Experimental results

FeGe (P213, cubic B20, for Fe, 80 K) | measured | hyperfine field 11.1 T
BaFe12O19 (P63/mmc, M structure (magnetoplumbite), octahedral site, 2 ions, spin down, for Fe, 300 K) | measured | hyperfine field 51.5 T
Fe0.88Si0.12 (Fe with 3 Si nearest neighbours, for Fe) | measured | hyperfine field 23.78 T
Ni0.9Zn0.1Fe2O4 (spinel, tetrahedral A site, for Fe) | measured | hyperfine field 51.5 T